{"formula": "Zn(HSeO3)2(H2O)4 (calculated from lattice parameters)", "source": "experimental", "density [g/cm³]": 2.7}
{"formula": "Gd (hcp, 297 K)", "source": "experimental", "density [g/cm³]": 7.9}
{"formula": "GaAs (4 K)", "source": "experimental", "density [g/cm³]": 5.3}
{"formula": "Sr0.98Ba0.02SnO3 (powder, orthorhombic)", "source": "experimental", "density [g/cm³]": 6.6}
{"formula": "Ag2Pb5Sb8S18 (Pmmn, fizélyite)", "source": "experimental", "density [g/cm³]": 5.6}
{"formula": "ZnSeO3 (β)", "source": "experimental", "density [g/cm³]": 4.7}
{"formula": "Ba3Mn6Se(GeSe4)4(H2O)19 (triclinic, calculated from X-ray cell, 203 K)", "source": "experimental", "density [g/cm³]": 3.4}
{"formula": "FeS2 (Pnnm, marcasite, specific gravity of natural mineral)", "source": "experimental", "density [g/cm³]": 4.9}
{"formula": "Al3(PO4)2(OH)3(H2O)5 (wavellite, specific gravity of mineral)", "source": "experimental", "density [g/cm³]": 2.4}
{"formula": "Cu3AsS4 (enargite)", "source": "experimental", "density [g/cm³]": 4.4}
{"formula": "TiB2 (ceramic, hot pressed, 298 K)", "source": "experimental", "density [g/cm³]": 4.4}
{"formula": "KNO2 (293 K)", "source": "experimental", "density [g/cm³]": 1.9}
{"formula": "Na6K2Si6Al6O24(SO4)(H2O)2 (P63, pitiglianoite, calculated from X-ray cell)", "source": "experimental", "density [g/cm³]": 2.4}
{"formula": "Np (298 K)", "source": "experimental", "density [g/cm³]": 20}
{"formula": "Ag3CuS2 (I41/amd, jalpaite, X-ray density)", "source": "experimental", "density [g/cm³]": 6.8}
{"formula": "Pb (solid at the melting point, 600 K)", "source": "experimental", "density [g/cm³]": 11}